composition & method & thermal conductivity [W/(m K)] \\
\hline
LiB3O5 (along a) & experiment & 2.7 \\
Pb (Fm-3m, fcc, 300 K) & experiment & 35.3 \\
SiC (ceramic, sintered SiC, 0% apparent porosity, 293 K) & experiment & 180 \\
Pd (fcc, 291 K) & experiment & 70 \\
Zr (polycrystal, 173.2 K) & experiment & 26 \\
SiC (ceramic, sintered, 293 K) & experiment & 180 \\
Mg (500 K) & experiment & 151 \\
Al2O3 & experiment & 28.89 \\
Al2O3 (polycrystal, 1000 K) & experiment & 7.79 \\
Cu11.7Sn0.3Sb4S13 (I-43m, tetrahedrite, lattice part, 665 K) & experiment & 0.6 \\
C60 (298 K) & experiment & 0.4 \\
MgCO3 (polycrystal, magnesite, 298 K) & experiment & 5.83 \\
Pt (20 K) & experiment & 451.5 \\
Cr (1000 K) & experiment & 65.4 \\
Mg0.2Co0.2Ni0.2Cu0.2Zn0.2O (Fm-3m, film, rock salt, epitaxial single-crystal film on MgO, tetragonally distorted) & experiment & 2.9 \\
C (graphite, 1273 K) & experiment & 62.8 \\
SiC (1273 K) & experiment & 61 \\
ZrC0.718 (293 K) & experiment & 9.41 \\
Al2O3 (773 K) & experiment & 10 \\
Al (polycrystal, commercial sheet) & experiment & 206 \\
LiH (300 K) & experiment & 14.3 \\
MnF2 (along a, 80 K) & experiment & 40 \\
Nd3S4 (700 K) & experiment & 3.64 \\
C (film, diamond, boron-doped microcrystalline CVD film, about 1 um thick, grown with 1% methane) & experiment & 120 \\